Measured properties

In the laboratory, Mg3Si4O10(OH)2 (talc, 298.15 K) shows a standard entropy of 260.83 J/(mol K).
According to lab measurements, Ag8Tl2S5 (298 K) has a standard entropy of 597 J/(mol K).